By experiment, one obtains for TmSe0.6Te0.4 a band gap of 0.04 eV.